Measured properties

Mg0.25Fe2.75O4 (K1, 293 K) by measurement -> magnetic anisotropy constant -0.00775 MJ/m³
Fe (cubic, K1, 298 K) by measurement -> magnetic anisotropy constant 0.044 MJ/m³
Y2Fe14BH2.56 (K1, 293 K) by measurement -> magnetic anisotropy constant 0.45 MJ/m³
GdCo5 (uniaxial K1) by measurement -> magnetic anisotropy constant 4.6 MJ/m³
Ni2MnGa (austenite, austenite phase) by measurement -> magnetic anisotropy constant 0.027 MJ/m³
Fe0.5Ni0.5 (293 K) by measurement -> magnetic anisotropy constant 0.0033 MJ/m³
Li0.5Fe2.5O4 (inverse spinel, disordered, 298 K) by measurement -> magnetic anisotropy constant -0.009 MJ/m³
Fe (Im-3m, bcc, 298 K) by measurement -> magnetic anisotropy constant 0.0481 MJ/m³
Ni0.8Fe0.2 (cubic, K1; 80% Ni, 298 K) by measurement -> magnetic anisotropy constant -0.00035 MJ/m³
Ni3Fe (atomically ordered, slowly cooled from 600 C) by measurement -> magnetic anisotropy constant -0.0025 MJ/m³
Y3Fe4.97Co0.03O12 (garnet, 293 K) by measurement -> magnetic anisotropy constant 0.001463 MJ/m³
Cu2MnAl (K1, approximate) by measurement -> magnetic anisotropy constant -0.00047 MJ/m³